{"formula": "SrO (298.15 K)", "source": "experimental", "standard entropy [J/(mol K)]": 55}
{"formula": "Gd (α, 298 K)", "source": "experimental", "standard entropy [J/(mol K)]": 68}
{"formula": "TaF5 (monoclinic)", "source": "experimental", "standard entropy [J/(mol K)]": 170}
{"formula": "RbF (298 K)", "source": "experimental", "standard entropy [J/(mol K)]": 75}
{"formula": "Na2B4O7(H2O)10", "source": "experimental", "standard entropy [J/(mol K)]": 586}
{"formula": "Ir (Fm-3m, fcc, 298.15 K)", "source": "experimental", "standard entropy [J/(mol K)]": 35}
{"formula": "C (Fd-3m, diamond, 298.15 K)", "source": "experimental", "standard entropy [J/(mol K)]": 2.4}
{"formula": "LiAlSi2O6 (α-spodumene, 298 K)", "source": "experimental", "standard entropy [J/(mol K)]": 129}
{"formula": "In2S3 (cubic, 298 K)", "source": "experimental", "standard entropy [J/(mol K)]": 164}
{"formula": "Al2SiO5 (P-1, kyanite, 298 K)", "source": "experimental", "standard entropy [J/(mol K)]": 82}
{"formula": "TaC (298 K)", "source": "experimental", "standard entropy [J/(mol K)]": 42}
{"formula": "FeWO4 (ferberite, 298.15 K)", "source": "experimental", "standard entropy [J/(mol K)]": 132}
{"formula": "HReO4", "source": "experimental", "standard entropy [J/(mol K)]": 158}
{"formula": "CuSO4 (298.15 K)", "source": "experimental", "standard entropy [J/(mol K)]": 110}
{"formula": "Cr23C6 (from free-energy function at 298.15 K, 298.15 K)", "source": "experimental", "standard entropy [J/(mol K)]": 610}
{"formula": "Fe(OH)3 (298.15 K)", "source": "experimental", "standard entropy [J/(mol K)]": 107}